Measured properties

- Zn1.4Ti0.3Zr0.1Fe1.2O4 (α): static permittivity (experimental) 37
- Sr0.1Ca0.9TiO3 (ceramic, microwave frequency): static permittivity (experimental) 170
- Na0.52Ca0.48Al1.48Si2.52O8 (plagioclase (andesine), radio frequency): static permittivity (experimental) 6.3
- BaSO4 (barite, at high radio frequency, along c): static permittivity (experimental) 7.63
- LiCl: static permittivity (experimental) 11.05
- NH4Cl (solid, 298 K): static permittivity (experimental) 6.8
- Ba0.95Ca0.05Ti0.91Zr0.05Sn0.04O3 (ceramic, rhombohedral-orthorhombic-tetragonal phase boundary, 298 K): static permittivity (experimental) 3500
- BP (F-43m, zincblende, 300 K): static permittivity (experimental) 11
- CsBr (Pm-3m, CsCl type): static permittivity (experimental) 6.5
- LiTaO3 (clamped (constant strain), along c, 298 K): static permittivity (experimental) 42
- Al2O3 (alumina, substrate material): static permittivity (experimental) 9.9
- Al2O3 (sapphire, approximate, one of two anisotropic values): static permittivity (experimental) 9.4